{"formula": "Rb2NiO3 (for Ni)", "source": "measured", "effective paramagnetic moment [μB]": 2}
{"formula": "Co0.25Mg0.75Al2O4 (Fd-3m, spinel, quenched from 1073 K, for Co)", "source": "measured", "effective paramagnetic moment [μB]": 4.71}
{"formula": "Xe2MnF16 (for Mn, 4 to 294 K)", "source": "measured", "effective paramagnetic moment [μB]": 3.89}
{"formula": "PuF4 (for Pu)", "source": "measured", "effective paramagnetic moment [μB]": 2.98}